Measured properties

composition & method & band gap [eV] \\
\hline
Ga0.5In0.5P (totally disordered alloy, near 1:1 Ga:In, 298 K) & experiment & 1.92 \\
Te (298 K) & experiment & 0.34 \\
ZnGeAs2 (I-42d, chalcopyrite) & experiment & 1.16 \\
CuIn5Se8 & experiment & 1.15 \\
AgBr (probably optical gap) & experiment & 2.8 \\
ZnIn2S4 & experiment & 2.59 \\
TiO2 (P42/mnm, rutile, indirect) & experiment & 3.0 \\
Al0.35Ga0.65As (film, host layers of quantum well solar cell) & experiment & 1.89 \\
GaAs (polycrystal, direct, n = 5e16 to 2.5e18 cm-3, photoconductivity, 100 K) & experiment & 1.48 \\
MgO & experiment & 7.7 \\
Cu3V2O8 (n-type, approximate) & experiment & 2.0 \\
LaTiO3 (Mott insulator, optical reflectivity) & experiment & 0.2 \\
YVO4 (Eu-doped phosphor) & experiment & 3.7 \\
FeSi2 (β, high-purity alloy) & experiment & 0.8 \\
GaAs (cubic, 298 K) & experiment & 1.4 \\
Li4GeS4 (orthorhombic) & experiment & 4.13 \\
ZnO (film, anodic oxide on Zn, n-type) & experiment & 3.2 \\
Fe2O3 (β) & experiment & 1.9 \\
NaSbO3 (R-3, ilmenite) & experiment & 3.6 \\
C (diamond, lightly doped, 300 K) & experiment & 5.3 \\
TiO2 (unmodified TiO2) & experiment & 3.2 \\
Si (amorphous, 298 K) & experiment & 1.8 \\
BiI3 & experiment & 1.73 \\
GaP (minimum gap, Varshni fit extrapolated to 0 K, 0 K) & experiment & 2.34 \\
CdS (film, direct, annealed co-sputtered film, spectroscopic ellipsometry, 298 K) & experiment & 2.46 \\
AlP (approximate, from 506 nm emission, fluorescence) & experiment & 2.44 \\
P (black phosphorus, direct, bulk, approximate) & experiment & 0.36 \\
SiC (4H, indirect) & experiment & 3.25 \\
Ag0.5Bi0.5MoO4 (scheelite) & experiment & 3.0 \\
NaBr (Fm-3m, rocksalt, direct, Γ15(3/2)-Γ1 interband threshold, optical absorption, 80 K) & experiment & 7.5 \\
CaCu3Fe2Os2O12 (A- and B-site-ordered perovskite, approximate, photocurrent) & experiment & 1.0 \\
InAs (F-43m, zincblende, 0 K) & experiment & 0.41 \\